Reported measurements

Measurements on Fe (Im-3m, bcc, 293 K) yield a heat capacity of 25.7 J/(mol K).
Measurements on Tl (hcp, 293 K) yield a heat capacity of 26.5 J/(mol K).
Measurements on AuSb2 (298 K) yield a heat capacity of 79.5 J/(mol K).
By experiment, one obtains for C (Fd-3m, diamond, 298.15 K) a heat capacity of 6.1 J/(mol K).
By experiment, one obtains for CaSO4 (β-soluble anhydrite, 0.25 wt% H2O, 294.9 K) a heat capacity of 98.52 J/(mol K).
By experiment, one obtains for Ni (mean over range, 273 to 373 K) a heat capacity of 26.52 J/(mol K).
By experiment, one obtains for PbS (273 K) a heat capacity of 50.2 J/(mol K).
Measurements on La (293 K) yield a heat capacity of 28.1 J/(mol K).